{"formula": "InAs (film, n-type, undoped 17 um VPE heteroepitaxial layer, not corrected for surface accumulation, Hall, 84 K)", "source": "measured", "electron mobility [cm²/(V s)]": 140000}
{"formula": "InSb (film, 2e+16 carriers per cm³, 8 um MBE film on Si with CaF2 buffer, 298 K)", "source": "measured", "electron mobility [cm²/(V s)]": 65000}
{"formula": "LaB6 (ceramic, hot-pressed, zero porosity, single-band model, Hall, 298 K)", "source": "measured", "electron mobility [cm²/(V s)]": 33.1}
{"formula": "Ge (n-type, 1.0 ohm cm, 300 K)", "source": "measured", "electron mobility [cm²/(V s)]": 3500}
{"formula": "CdS (film, n-type polycrystalline film, chemical bath deposited at 80 C, Hall)", "source": "measured", "electron mobility [cm²/(V s)]": 65.13}
{"formula": "GaAs (pure material, approximate guide value, 300 K)", "source": "measured", "electron mobility [cm²/(V s)]": 8500}
{"formula": "Au (298 K)", "source": "measured", "electron mobility [cm²/(V s)]": 42.6}
{"formula": "SnO2 (film, 3.5e+20 carriers per cm³, F-doped, sprayed on black enamel at 740 C)", "source": "measured", "electron mobility [cm²/(V s)]": 45}